## Mn2Al3(SiO4)(Si2O7)(OH)3 (sursassite)
Measured results
unit cell: a = 8.719 Å, b = 5.808 Å, c = 9.813 Å

## NaClO3 (NaCl type (radical centres))
Measured results
unit cell: a = 6.55 Å

## Al(UO2)3O(OH)(PO4)2(H2O)7 (upalite)
Measured results
unit cell: a = 13.704 Å, b = 16.82 Å, c = 9.332 Å

## Ca5(AsO4)3F (P63/m, svabite)
Measured results
unit cell: a = 9.75 Å, c = 6.92 Å